Laboratory data

By experiment, one obtains for CrSi (298 K) a formation enthalpy of -53.3 kJ/mol. Measurements on GdCl3(H2O)6 (monoclinic) yield a formation enthalpy of -2863 kJ/mol. Measurements on PbO (yellow, orthorhombic, 298 K) yield a formation enthalpy of -217.3 kJ/mol. Measurements on Pt3Si yield a formation enthalpy of -210.9 kJ/mol. Measurements on PBr5 (298.15 K) yield a formation enthalpy of -269.9 kJ/mol. By experiment, one obtains for (UO2)3(AsO4)2 (298 K) a formation enthalpy of -4689.4 kJ/mol. Measurements on NbO (298 K) yield a formation enthalpy of -420 kJ/mol. By experiment, one obtains for CrO3 (298 K) a formation enthalpy of -585.8 kJ/mol. By experiment, one obtains for ThB4 (tetragonal, 298 K) a formation enthalpy of -217.6 kJ/mol. Measurements on Ca4Si3O10(H2O)1.5 (foshagite, 298 K) yield a formation enthalpy of -6032.4 kJ/mol. By experiment, one obtains for Cu(NH3)4(NO3)2 (orthorhombic) a formation enthalpy of -828 kJ/mol. By experiment, one obtains for N2O5 (solid, 298 K) a formation enthalpy of -42.68 kJ/mol.